Reported measurements

[experimental] Mg (P63/mmc, hcp, for Mg, 741 K): diffusion coefficient = 4.4e-10 cm²/s
[experimental] Ni (solute supplied as H2, for H, 438 K): diffusion coefficient = 1.05e-07 cm²/s
[experimental] Fe2O3 (for Rn, 1075 K): diffusion coefficient = 1.2e-12 cm²/s
[experimental] Fe0.636Mn0.364 (γ, intrinsic diffusion coefficient in alloy, for Mn, 1283 K): diffusion coefficient = 6.22e-12 cm²/s